Experimental results

compound	activation energy of ionic conduction (measured) [eV]
La10Si5.2Fe0.8O26.6 (P63/m, apatite, for O, 873 to 1073 K)	0.74
SrCl2 (from sigma T fit, 923 to 1053 K)	3.2
Ce0.83Sm0.17O1.915 (Fm-3m, ceramic, fluorite, for O)	0.74
LiBr (low-temperature range, from ln(sigma) vs 1/T, 303 to 573 K)	0.56
(H3O)UO2AsO4(H2O)3 (I, for H)	0.27
Na2Zr2SiP2O12 (R-3c, NASICON, rhombohedral, for Na, 573 K)	0.28
Ce0.8Sm0.2O2 (ceramic, total conductivity, oxygen-deficient O2-delta, solid-state reaction, sintered at 1550 C, for O)	0.77
Li3N (2D conduction, for Li)	0.3
Li6.5La2.5Ba0.5ZrTaO12 (garnet, for Li)	0.34
NaF (intrinsic, cation vacancies, for Na)	2.2
Ce0.95Ca0.05O1.95 (ceramic, low-temperature range, from sigma*T, vacancies associated with Ca, for O, 573 to 873 K)	0.73
CaF2 (from sigma T fit, 833 to 1273 K)	2
H3OZr2(PO4)3 (NASICON, for H)	0.56
Ag2HgI4 (powder, α, 323 to 357 K)	0.61
Ce0.8Sm0.2O1.9 (ceramic, total conductivity in air, oxygen content nominal, for O, 623 to 873 K)	0.96
NaCl (intrinsic, for Na)	1.8
Na1.25Al11O17.125 (P63/mmc, β-alumina, for Na, in the basal plane)	0.16
LaF3 (tysonite, approximate, fluoride-ion motion, below 400 K, for F)	0.45
Na3Zr2Si2PO12 (monoclinic, for Na)	0.24
LiTaO3 (in air, from fit of conductivity times T, for Li, 673 to 973 K)	1.4
Ag2HgI4 (powder, α, pressed powder, 323 to 353 K)	0.44
Ag2S (phase above 170 C, for Ag)	0.05
NaCl (extrinsic, lower-temperature region, for Na)	0.77
NaNO3 (along c, 523 to 553 K)	3.1